## ZnO (highest observed, 300 K)
Lab-measured results
electron mobility: 0.022 m²/(V s)